## PbZr0.5Ti0.5O3 (film, approximate, MOD film on platinum, annealed at 700 C)
Lab-measured results
static permittivity: 300

## Mg2TiO4 (qandilite)
Lab-measured results
static permittivity: 12